Experimental results

- Nb3B4: melting point (lab-measured) 2900 °C
- MgHo (Pm-3m, CsCl type, incongruent (peritectic)): melting point (lab-measured) 845 °C
- Pt0.798Co0.088Pd0.114 (liquidus, 3 wt% Co, 7 wt% Pd): melting point (lab-measured) 1740 °C
- SiBr2ClF: melting point (lab-measured) -99.2 °C
- TiO2 (approximate): melting point (lab-measured) 1830 °C
- PCl5 (tetragonal, triple point, sublimes at lower temperature): melting point (lab-measured) 167 °C
- Pd2Si (congruent): melting point (lab-measured) 1394 °C
- RbBr (face-centred cubic): melting point (lab-measured) 693 °C
- Cr (cubic): melting point (lab-measured) 1890 °C
- MgF2 (tetragonal): melting point (lab-measured) 1261 °C
- Pu2C3: melting point (lab-measured) 2050 °C
- Na7Nb3Cl15 (incongruent): melting point (lab-measured) 718 °C